Researchers measured MgF2 (at 200 nm, greatest principal value) and found that its refractive index is 1.43.
Researchers measured Ba2Ce(CO3)3F (at 589 nm, greatest principal value) and found that its refractive index is 1.728.
Researchers measured NaAl2(AlSi3O10)(OH)2 (at 589 nm, paragonite, single listed value) and found that its refractive index is 1.6.
When NaCa3(UO2)(CO3)3(SO4)F(H2O)10 (at 589 nm, schroeckingerite, least principal value) is measured, the refractive index is 1.495.
When Mg3(OH)2Si4O10 (at 589 nm, talc, greatest principal value) is measured, the refractive index is 1.575.
Researchers measured LaF3 (film, at 193 nm, hexagonal, depends on deposition conditions) and found that its refractive index is 1.7.
When Pb2U3P2O16(H2O)5 (at 589 nm, dumontite, middle principal value) is measured, the refractive index is 1.89.
Researchers measured Na2SO4 (at 589 nm, greatest principal value) and found that its refractive index is 1.484.
When SrB6O10(H2O)4 (P21/c, at 589 nm, tunellite, least principal value) is measured, the refractive index is 1.519.
When SiO2 (at 589 nm, cristobalite, single value listed) is measured, the refractive index is 1.48.
Researchers measured Ca4MgB12As2O28(H2O)18 (P21/c, at 589 nm, teruggite, least principal value) and found that its refractive index is 1.526.
When Cu (at 1000 nm) is measured, the refractive index is 0.147.
When Na0.4Ca0.6Al1.6Si2.4O8 (at 589 nm, plagioclase (labradorite), least principal value) is measured, the refractive index is 1.56.
Researchers measured SiO2 (at 589.3 nm, quartz, birefringent) and found that its refractive index is 1.542.
When SiO2 (film, at 550 nm, reactive low-voltage ion plated, unheated substrate) is measured, the refractive index is 1.485.
Researchers measured TiO2 (I41/amd, powder, anatase, filler pigment, single average value) and found that its refractive index is 2.55.
Researchers measured K3Fe(CN)6 (at 687 nm, monoclinic, least principal value) and found that its refractive index is 1.5591.
Researchers measured Na2Ca(CO3)2 (at 589 nm, hexagonal, along c) and found that its refractive index is 1.504.
When SnO2 (P42/mnm, at 350 nm, rutile, approximate value, along c) is measured, the refractive index is 2.18.
When PuF4 (at 589 nm, ZrF4 type, middle principal value) is measured, the refractive index is 1.612.
When Se (at 10600 nm, trigonal, class 32, in the basal plane) is measured, the refractive index is 2.64.
Researchers measured CaMg3(CO3)4 (R32, at 589 nm, huntite, in the basal plane) and found that its refractive index is 1.622.
When Yb2O3 (at 589 nm, B-type) is measured, the refractive index is 2.
Researchers measured PbZn2(AsO4)2(H2O)2 (at 589 nm, helmutwinklerite, triclinic, greatest principal value) and found that its refractive index is 1.98.